Values from experiment

Task: give the experimental result for PrB6 (for Pr).
Answer: effective paramagnetic moment 3.59 μB

Task: give the experimental result for NdS1.49 (1e+16 carriers per cm³, for Nd).
Answer: effective paramagnetic moment 3.61 μB

Task: give the experimental result for CsMnCl3 (for Mn, 298 K).
Answer: effective paramagnetic moment 6.13 μB

Task: give the experimental result for K3CoO4 (undiluted, oxygen content approximate, for Co, 293 K).
Answer: effective paramagnetic moment 2.1 μB

Task: give the experimental result for Y3Fe5O12 (amorphous, flash evaporated, for Fe).
Answer: effective paramagnetic moment 2.9 μB

Q: What effective paramagnetic moment has been measured for HoH2.93 (hexagonal, hcp Ho sublattice, for Ho)?
A: 10.1 μB.

Q: What effective paramagnetic moment has been measured for U2Ga3 (U2Ga3 type, for U)?
A: 3.1 μB.

Task: give the experimental result for VI2 (for V).
Answer: effective paramagnetic moment 4.07 μB

Task: give the experimental result for ErPt2 (for Er).
Answer: effective paramagnetic moment 9.5 μB

Task: give the experimental result for Ce2NiB9.7 (Pbam, fit above 250 K, for Ce).
Answer: effective paramagnetic moment 2.55 μB

Q: What effective paramagnetic moment has been measured for V2.1Fe0.9Si (Pm-3n, β-W type, approximate; Curie-Weiss fit after subtracting V3Si susceptibility, for Fe)?
A: 1.2 μB.

Q: What effective paramagnetic moment has been measured for CeTl3 (Pm-3m, AuCu3 type, fit above about 73 K, for Ce)?
A: 2.4 μB.

Q: What effective paramagnetic moment has been measured for (NH4)2Co(SO4)2(H2O)6 (for Co, along principal magnetic axis 3, 84.7 K)?
A: 4.39 μB.

Task: give the experimental result for TmBa2Cu3O7 (ceramic, normal state, 315 mT, oxygen content given only as O(9-y), for Tm).
Answer: effective paramagnetic moment 7.7 μB

Q: What effective paramagnetic moment has been measured for NiTe (for Ni, 293 K)?
A: 0.61 μB.

Task: give the experimental result for NdCoSi2 (Cmcm, CeNiSi2 type, for Nd).
Answer: effective paramagnetic moment 3 μB